Experimental results

Q: What resistivity has been measured for Ta0.8W0.2 (polycrystal, powder metallurgy, read from smoothed curve)?
A: 27 μΩ cm.

Q: What resistivity has been measured for Co (conductivity, 373 K)?
A: 12 μΩ cm.